Values from experiment

Task: give the experimental result for Ag (fcc, 298 K).
Answer: elastic constant C12 93 GPa

Task: give the experimental result for Ag (cubic, 298 K).
Answer: elastic constant C12 93 GPa

Task: give the experimental result for Sb (R-3m, α-As type).
Answer: elastic constant C12 32 GPa

Q: What elastic constant C12 has been measured for Fe0.94Si0.06 (cubic, 298 K)?
A: 135 GPa.

Q: What elastic constant C12 has been measured for RbBr (Fm-3m, NaCl type, 298 K)?
A: 4.7 GPa.

Task: give the experimental result for Au (Fm-3m, fcc, 298 K).
Answer: elastic constant C12 164 GPa

Q: What elastic constant C12 has been measured for MgAl2O4 (Fd-3m, spinel, 298 K)?
A: 154 GPa.

Task: give the experimental result for Cu0.959Zn0.041 (300 K).
Answer: elastic constant C12 118 GPa

Q: What elastic constant C12 has been measured for Al (fcc, 298 K)?
A: 62 GPa.

Q: What elastic constant C12 has been measured for Tl (75 K)?
A: 37 GPa.

Task: give the experimental result for MgO (periclase, 298 K).
Answer: elastic constant C12 95 GPa

Task: give the experimental result for AgBr (Fm-3m, NaCl type, adiabatic, 300 K).
Answer: elastic constant C12 33 GPa